| composition | transverse speed of sound [km/s], experimental |
|---|---|
| Cu (quasi-isotropic, 298 K) | 2.2 |
| Mg2SiO4 (Fd-3m, ringwoodite (γ), isotropic aggregate average) | 5.8 |
| Cu (slow mode, rho v^2 = (C11-C12)/2, along [110]) | 1.7 |
| Na0.76Ca0.24Al1.24Si2.76O8 (plagioclase, displacement along [0-11], along [011]) | 4.6 |
| Au (hard drawn, isotropic) | 1.2 |
| SiO2 (α-quartz, AT-cut plate, pure shear thickness mode, piezoelectrically stiffened, along normal of AT cut (rotated Y, +35.25 deg)) | 3.3 |
| InAs (F-43m, zincblende, along [001], 300 K) | 2.6 |
| Be2B (ceramic, contains BeO and BeB2 impurities, some porosity) | 8 |
| CuCl (F-43m, zincblende, Hill average from single-crystal stiffnesses) | 1.5 |
| Mg2SiO4 (forsterite, displacement along [100], along [001]) | 5 |
| Ni (isotropic) | 3 |
| Mg1.6Fe0.4SiO4 (Pnma, polycrystal, olivine structure, bulk density 3.365 g/cm3) | 4.6 |
| MgO(Al2O3)3.5 (spinel, along [100], 293 K) | 6.6 |
| Cu5FeS4 (bornite) | 1.7 |
| Cd (polycrystal, 293 K) | 1.5 |
| CsI (polarized along [1-10], along [110], 293 K) | 1.4 |
| Ba0.6K0.4BiO3 (ceramic, sintered, 95% dense, 8.5 MHz) | 2.6 |
| KMg3AlSi3O10(OH)2 (phlogopite, displacement along [100]; density 2.82 g/cm3, along [011]) | 3.5 |
| SiO2 (amorphous, vitreous) | 3.8 |
| GaSb (F-43m, zincblende, along [111]) | 2.3 |
| Mg1.8Fe0.2SiO4 (Pnma, olivine, 298 K) | 4.8 |
| TiO2 (P42/mnm, rutile, Hill average from single-crystal constants, 298 K) | 5.1 |
| Er0.8Pr0.2Ba2Cu3O6.9 (ceramic, 123, corrected for porosity, 10 MHz, 80 K) | 3.1 |
| Al2O3 (R-3c, corundum, faster of two shear branches) | 6.6 |